Measured properties

Task: give the experimental result for Ag0.85Sn0.15 (P63/mmc, ζ, Mg type).
Answer: unit cell a = 2.939 Å, c = 4.786 Å

Task: give the experimental result for NH4SCN.
Answer: unit cell a = 13.04 Å, b = 7.16 Å, c = 4.26 Å

Q: What unit cell has been measured for (SnSe)2.3VSe2 (film, SnSe sublattice of misfit layer compound)?
A: a = 5.998 Å.

Q: What unit cell has been measured for CaAl2Si4O12(H2O)6 (S3_4)?
A: a = 13.78 Å, c = 14.98 Å.

Q: What unit cell has been measured for Fe (Fm-3m, γ, fcc, phase stable above 906 C)?
A: a = 3.63 Å.

Q: What unit cell has been measured for Ho (P63/mmc, hcp, 298 K)?
A: a = 3.583 Å, c = 5.629 Å.

Q: What unit cell has been measured for ZnF2 (P42/mnm, rutile)?
A: a = 4.711 Å, c = 3.132 Å.

Q: What unit cell has been measured for BiTeBr?
A: a = 4.266 Å.

Q: What unit cell has been measured for Ce3Al (Pm-3m, Cu3Au type)?
A: a = 4.985 Å.

Task: give the experimental result for InSeBr (R-3m, CdCl2 type).
Answer: unit cell a = 3.935 Å, c = 19.13 Å

Task: give the experimental result for Mg1.48Fe0.52SiO4 (Fd-3m, ringwoodite (spinel)).
Answer: unit cell a = 8.11 Å

Q: What unit cell has been measured for CsSeH (Pm-3m, CsCl type)?
A: a = 4.44 Å.

Task: give the experimental result for H2O (I-42d, ice XII, 1.5 K).
Answer: unit cell a = 8.282 Å, c = 4.036 Å

Task: give the experimental result for Ni50.3Mn28.5Ga21.2 (14M martensite, pseudo-orthorhombic axes).
Answer: unit cell a = 6.02 Å, c = 5.49 Å

Task: give the experimental result for SiO2 (β-quartz, high-temperature form).
Answer: unit cell a = 5.01 Å, c = 5.47 Å

Q: What unit cell has been measured for PdSe (P42/m, B34, PdS type)?
A: a = 6.727 Å.

Task: give the experimental result for Nd0.18Sm0.18Ca0.553Sr0.087MnO3 (300 K).
Answer: unit cell a = 5.369 Å, b = 5.37 Å, c = 7.58 Å

Task: give the experimental result for HfN (Fm-3m, rock-salt).
Answer: unit cell a = 4.525 Å

Task: give the experimental result for TaBe2 (Fd-3m, MgCu2 type).
Answer: unit cell a = 6.51 Å

Q: What unit cell has been measured for RbHg(NO2)3 (cubic perovskite)?
A: a = 5.45 Å.

Task: give the experimental result for TlBaSrCaCu2O7 (P4/mmm, ceramic, Tl-1212).
Answer: unit cell a = 3.825 Å, c = 12.554 Å

Task: give the experimental result for (H3O)Mg(H2O)2(BP2O8)(H2O) (hexagonal).
Answer: unit cell a = 9.446 Å, c = 15.759 Å

Task: give the experimental result for CaAl8Fe4O19 (hexagonal).
Answer: unit cell a = 5.681 Å

Task: give the experimental result for Sr2ZrMnO6 (Fm-3m, double perovskite).
Answer: unit cell a = 7.84 Å

Q: What unit cell has been measured for Cs (footnoted temperature not shown)?
A: a = 6.13 Å.

Q: What unit cell has been measured for Tc (hcp)?
A: a = 2.741 Å, c = 4.397 Å.

Q: What unit cell has been measured for YFe3 (R-3m, PuNi3 type)?
A: a = 5.133 Å, c = 24.6 Å.

Q: What unit cell has been measured for Ag2Te (α, monoclinic)?
A: a = 8.18 Å, b = 4.48 Å, c = 8.09 Å.

Q: What unit cell has been measured for OsS2 (pyrite type)?
A: a = 5.619 Å.

Task: give the experimental result for Sr8.01Ge2.04Bi7.95Se24 (orthorhombic).
Answer: unit cell a = 12.804 Å, b = 29.016 Å, c = 12.819 Å

Q: What unit cell has been measured for ZrNiSn (F-43m, half-Heusler, MgAgAs type)?
A: a = 6.11 Å.

Q: What unit cell has been measured for Cr3Ru (Pm-3n, A15)?
A: a = 4.673 Å.